Ti3Au (Pm-3n, A15) | measured | unit cell a = 5.097 Å
Mn3O4 (hausmannite) | measured | unit cell a = 5.76 Å, c = 9.44 Å
K2FeF5(H2O) (298 K) | measured | unit cell a = 9.71 Å, b = 7.79 Å, c = 7.95 Å
Li3Cd (fcc, disordered) | measured | unit cell a = 4.259 Å
Rb2SeO4 | measured | unit cell a = 7.961 Å, b = 10.794 Å, c = 6.161 Å
Co2VGa (Heusler) | measured | unit cell a = 5.779 Å
Sr2Cu7(AsO4)6 (293 K) | measured | unit cell a = 5.141 Å, b = 8.354 Å, c = 11.173 Å
Cu(In0.75Ga0.25)(Se0.55S0.45)2 (I-42d, film, chalcopyrite) | measured | unit cell a = 5.622 Å, c = 11.252 Å
Fe1.91C0.09 (I4/mmm, martensite) | measured | unit cell a = 2.854 Å, c = 2.983 Å
Li2MoO4 | measured | unit cell a = 14.33 Å, c = 9.584 Å
LiTl (Pm-3m, B2) | measured | unit cell a = 3.438 Å
V2O5 (orthorhombic) | measured | unit cell a = 11.5 Å, b = 3.6 Å, c = 4.4 Å